Values from experiment

By experiment, one obtains for HgO (red, 298.15 K) a formation enthalpy of -90.79 kJ/mol. By experiment, one obtains for CaSe (298.15 K) a formation enthalpy of -414.4 kJ/mol.